Laboratory data

When Ce3Pd20Ge6 (Fm-3m, Cr23C6 type) is measured, the magnetic order is antiferromagnetic.
When Sr2ZnReO6 (double perovskite, mixed I4/m and P21/n) is measured, the magnetic order is antiferromagnetic.
Researchers measured FeSn2 and found that its magnetic order is antiferromagnetic.
When Ag0.5La0.5Fe12O19 (P63/mmc, magnetoplumbite (M)) is measured, the magnetic order is ferrimagnetic.
When Eu2Ir2O7 (Fd-3m, pyrochlore) is measured, the magnetic order is antiferromagnetic.
Researchers measured LaCrO3 (orthorhombic perovskite, G-type) and found that its magnetic order is antiferromagnetic.
When La2NiMnO6 (ceramic, 5 K) is measured, the magnetic order is ferromagnetic.
Researchers measured GdBa2Cu3O7 (Gd sublattice, oxygen content 6+delta) and found that its magnetic order is antiferromagnetic.
When Eu2CuO4 (T' structure, order of Cu moments) is measured, the magnetic order is antiferromagnetic.
When Ru2MnSn (L21) is measured, the magnetic order is antiferromagnetic.
Researchers measured Ni80Si10B10 (amorphous, melt-spun ribbon) and found that its magnetic order is ferromagnetic.
Researchers measured BiFeO3 (rhombohedrally distorted perovskite, G-type with long-range cycloidal modulation) and found that its magnetic order is antiferromagnetic.
Researchers measured DyCr4Al8 and found that its magnetic order is antiferromagnetic.
Researchers measured DyBi (Fm-3m) and found that its magnetic order is antiferromagnetic.
Researchers measured Pb2NiWO6 (perovskite) and found that its magnetic order is antiferromagnetic.
When CoMn2O4 (spinel) is measured, the magnetic order is ferrimagnetic.